Experimental results

compound & method & static permittivity \\
\hline
ZnO (P63mc, zincite, unclamped, in the basal plane) & experiment & 8.67 \\